Values from experiment

## V2O5 (approximate value)
Measured results
work function: 6.9 eV

## SrTiO3 ((100) face, polished and annealed)
Measured results
work function: 3.2 eV

## Al (highly outgassed)
Measured results
work function: 4.36 eV

## Ni (film, as evaporated, unsintered)
Measured results
work function: 5.04 eV